{"formula": "TlNO3 (orthorhombic, 298 K)", "source": "measured", "standard entropy [J/(mol K)]": 161}
{"formula": "La2O3 (hexagonal, 298.15 K)", "source": "measured", "standard entropy [J/(mol K)]": 127.3}